{"formula": "Au (solid at melting point, 1337 K)", "source": "measured", "mean surface energy [J/m²]": 1.38}